Laboratory data

SiC (R3m, 15R, acceptor, for Al) by measurement -> defect level above the valence band 0.22 eV
GaP (acceptor, P site, for Si) by measurement -> defect level above the valence band 0.2 eV
Ge (double acceptor, second ionization level, for Mn) by measurement -> defect level above the valence band 0.37 eV
Si (interstitial, donor (+/0), for Fe) by measurement -> defect level above the valence band 0.38 eV
GaAs (double donor, +/++, As on Ga site, for As antisite) by measurement -> defect level above the valence band 0.52 eV
Si (interstitial, hole trap, for V) by measurement -> defect level above the valence band 0.34 eV
Si (acceptor, for In, 298 K) by measurement -> defect level above the valence band 0.15 eV
Si (acceptor, thermal ionization energy, for Ga) by measurement -> defect level above the valence band 0.074 eV
Ge (deep acceptor, for Ni) by measurement -> defect level above the valence band 0.22 eV
Si (donor (0/+), interstitial, for Ti) by measurement -> defect level above the valence band 0.89 eV
CdTe (double acceptor, V_Cd2-, for Cd vacancy) by measurement -> defect level above the valence band 0.43 eV
Si (donor, probably interstitial, activation energy, for Ru) by measurement -> defect level above the valence band 0.26 eV